Laboratory data

Task: give the experimental result for Cs2RuO2Cl4 (cubic).
Answer: unit cell a = 10.22 Å

Task: give the experimental result for CrN (film, cubic, deposited at 400 °C on steel).
Answer: unit cell a = 4.13 Å

Task: give the experimental result for FeB (oP8).
Answer: unit cell a = 5.51 Å

Task: give the experimental result for ZrSiO4 (I41/amd, powder, zircon).
Answer: unit cell a = 6.61 Å, c = 5.98 Å